Values from experiment

[experimental] AlP (F-43m, film, zincblende, epitaxial film on GaP, 298 K): unit cell = a = 5.463 Å
[experimental] Li0.33MoO3 (triclinic): unit cell = a = 13.079 Å, b = 15.453 Å, c = 7.476 Å
[experimental] (Mg5Al)(Si3Al)O10(OH)8 (powder, clinochlore, monoclinic IIb-2): unit cell = a = 5.32 Å, b = 9.215 Å, c = 14.393 Å
[experimental] Zr2InC (211 MAX phase): unit cell = a = 3.34 Å, c = 14.91 Å
[experimental] ThCr2Ge2 (I4/mmm, ThCr2Si2 type): unit cell = a = 4.11 Å, c = 10.83 Å
[experimental] Li3Sb (P63/mmc, α, Na3As type, high-temperature modification): unit cell = a = 4.701 Å, c = 8.309 Å
[experimental] Y3Al5O12: unit cell = a = 12.016 Å
[experimental] Na0.875Fe0.875Si0.125O2 (powder, KGaO2 type): unit cell = a = 5.392 Å, b = 10.766 Å, c = 14.647 Å
[experimental] VF3 (R-3c, VF3 type): unit cell = a = 5.17 Å, c = 13.4 Å
[experimental] NH4NO3 (IV (orthorhombic), phase stable -18 to 32 C): unit cell = a = 5.75 Å, b = 5.45 Å, c = 4.96 Å
[experimental] SiSe2: unit cell = a = 6.03 Å, c = 9.76 Å
[experimental] Fe3N (ε, hexagonal, subcell of complex superstructure): unit cell = a = 2.72 Å, c = 4.39 Å
[experimental] Hf (P63/mmc, alpha, close-packed hexagonal): unit cell = a = 3.197 Å, c = 5.057 Å
[experimental] SiC: unit cell = a = 4.35 Å
[experimental] FeZn13 (ζ): unit cell = a = 10.872 Å, b = 7.605 Å, c = 5.074 Å
[experimental] KO2 (cubic, pyrite-like, disordered O2 groups, 573 K): unit cell = a = 6.12 Å
[experimental] (NO)Zr(NO3)5 (I41/a, 153 K): unit cell = a = 13.705 Å, c = 25.358 Å
[experimental] Cu3Se2 (P-421m, umangite): unit cell = a = 6.406 Å, c = 4.282 Å
[experimental] SrCa2In2O6 (Ca3In2O6 type): unit cell = a = 11.046 Å, b = 16.63 Å, c = 3.279 Å
[experimental] Sn2Sb6Se11 (orthorhombic): unit cell = a = 26.604 Å, b = 21.068 Å
[experimental] CaSnO3 (E2_1 (perovskite type), listed as cubic): unit cell = a = 3.93 Å
[experimental] HgBa2Ca2Cu3O8 (Hg-1223): unit cell = a = 3.85 Å, c = 15.78 Å
[experimental] Li0.5Mn2.5O4 (tetragonally distorted spinel, face-centred pseudo-cubic cell, 298 K): unit cell = a = 8.132 Å, c = 9.34 Å
[experimental] PrBa2Cu2.7Ni0.3O7 (ceramic, oxygen content 7-δ): unit cell = a = 3.902 Å, b = 3.912 Å, c = 11.673 Å